Experimental results

## SiO2 (amorphous, at 68.88 nm, glass)
Measured results
refractive index: 0.957

## NaOH(H2O)2 (at 589 nm, greatest principal value)
Measured results
refractive index: 1.475

## Na8KSi9O18(OH)9(H2O)19 (P21/c, at 589 nm, megacyclite, middle principal value)
Measured results
refractive index: 1.478

## Li(N2H5)BeF4 (at 577 nm, least principal value)
Measured results
refractive index: 1.3999